Mn4(AsO4)(OH)6 (jarosewichite, calculated from X-ray cell) | experimental | density 3.7 g/cm³
CaCO3(H2O) (P3112, monohydrocalcite) | experimental | density 2.38 g/cm³
Ag3AuTe2 (I4132, petzite, cubic, 298 K) | experimental | density 9.214 g/cm³
Na3SbS4(H2O)9 | experimental | density 1.839 g/cm³
WB (tetragonal) | experimental | density 15.5 g/cm³
Na (273 K) | experimental | density 0.9725 g/cm³
Nb (298 K) | experimental | density 8.5 g/cm³
Sn | experimental | density 7.291 g/cm³
CrN (Fm-3m, B1) | experimental | density 6.1 g/cm³
RbMgCl3 (P63/mmc, 6H) | experimental | density 2.77 g/cm³
CaAl2Si2O8 (anorthite, specific gravity of mineral) | experimental | density 2.75 g/cm³
PbF2 | experimental | density 7.77 g/cm³
Al2SiO5 (P-1, kyanite, specific gravity, natural mineral with 0.7% Fe2O3, 291.65 K) | experimental | density 3.656 g/cm³
Zr (hcp) | experimental | density 6.511 g/cm³
PbCrO4 (given as specific gravity) | experimental | density 6.12 g/cm³
Ca5(SiO4)2(OH)2 (P21/c, calcium chondrodite, X-ray density) | experimental | density 2.825 g/cm³
BaSiO3 (298 K) | experimental | density 4.399 g/cm³
BeMg3Al8O16 (taaffeite, specific gravity) | experimental | density 3.61 g/cm³
Cu(ClO4)2(H2O)6 (monoclinic) | experimental | density 2.23 g/cm³
U (alpha, calculated from X-ray cell, 298 K) | experimental | density 19.04 g/cm³
RhSb2 (P21/c, arsenopyrite, 298 K) | experimental | density 8.89 g/cm³
Ni3S4 (Fd-3m, polydymite) | experimental | density 4.74 g/cm³
Hg(CNO)2 (fulminate) | experimental | density 4.42 g/cm³
TlSCN | experimental | density 4.96 g/cm³